In the laboratory, Sr (at 580 nm) shows a refractive index of 0.61.
In the laboratory, Cr5Si3 (film, at 12398 nm, polycrystalline film) shows a refractive index of 8.6.
According to lab measurements, Mg0.95Fe0.05SiO3 (at 589 nm, orthopyroxene, middle principal value) has a refractive index of 1.7.
According to lab measurements, Al4C3 (at 589 nm, hexagonal, along c) has a refractive index of 2.8.
According to lab measurements, SiO2 (amorphous, at 550 nm, fused silica) has a refractive index of 1.5.
According to lab measurements, YAlO3 (orthorhombic perovskite, Nd-doped, along a) has a refractive index of 2.
According to lab measurements, NaAl3(PO4)2(OH)4 (at 589 nm, brazilianite, greatest principal value) has a refractive index of 1.6.
According to lab measurements, NaMgF3 (at 589 nm, neighborite, single value for anisotropic crystal) has a refractive index of 1.4.
According to lab measurements, Rb2Mn(SO4)2(H2O)6 (at 589.3 nm, greatest principal value, 298 K) has a refractive index of 1.5.
In the laboratory, MgSiO3 (at 589 nm, clinoenstatite) shows a refractive index of 1.7.
According to lab measurements, K2NaAlF6 (Pa-3, at 589 nm, elpasolite) has a refractive index of 1.4.
According to lab measurements, Ag (film, at 1100 nm, typical value for PVD metal) has a refractive index of 0.16.